Values from experiment

compound & method & linear thermal expansion coefficient [10⁻⁶/K] \\
\hline
GaPO4 (F-43m, high cristobalite, cubic, above transition at 605 C) & experiment & 7.17 \\
W (300 K) & experiment & 4.37 \\
PbTh(VO4)2 (β, zircon type, tetragonal, along a, 573 K) & experiment & 2 \\
Lu2W3O12 (along a, 393 to 893 K) & experiment & -9.9 \\
Al6Si2O13 (mullite, mean coefficient) & experiment & 5.3 \\
Bi (approximate, along c, 298 K) & experiment & 16 \\
RbBr (Fm-3m, NaCl structure, 283 K) & experiment & 37 \\
Hf (P63/mmc, hcp, cold worked, 293 to 477 K) & experiment & 5.918 \\
Ba0.5Sr0.5NdCo2O6 (double perovskite, oxygen-deficient (O6-delta), wide-range average, may include chemical expansion, 298 to 1173 K) & experiment & 20.3 \\
SnO2 (298 K) & experiment & 3.4 \\
I2 & experiment & 84 \\
Se (hexagonal, along a) & experiment & 69 \\
Ta (mean coefficient, 293 to 673 K) & experiment & 6.6 \\
Al (wrought) & experiment & 23 \\
GaSb (4 K) & experiment & 0.0007 \\
Sc (along a, 298 K) & experiment & 7.55 \\